formula & method & band gap [eV] \\
\hline
MnO & experiment & 4.1 \\